Laboratory data

## Ni50.3Mn28.5Ga21.2 (14M martensite, constant K_a of orthorhombic martensite, along a)
Experimental results
magnetic anisotropy constant: 0.17 MJ/m³

## Gd16Tb6Co78 (amorphous, film, uniaxial anisotropy constant Ku)
Experimental results
magnetic anisotropy constant: 0.04 MJ/m³